Measurements on V2O5 yield a melting point of 660 °C.
Measurements on PbWO4 (stolzite) yield a melting point of 1123 °C.
Measurements on KO2 yield a melting point of 535 °C.
By experiment, one obtains for SiO2 (tridymite, metastable melting, approximate) a melting point of 1670 °C.